Band gap
- Ca₂Ge₇O₁₆: 5.5 eV
- GeSbBiTe₄: 0.2 eV